## Ba4Dy6Si6O24(OH)2 (apatite, hydrothermally synthesized)
Experimental results
unit cell: a = 9.66 Å, c = 6.95 Å

## NH3K3C60 (orthorhombic)
Experimental results
unit cell: a = 14.97 Å, b = 14.9 Å, c = 13.69 Å